Experimental results

- Te (from low-temperature heat capacity, calorimetric): Debye temperature (measured) 153 K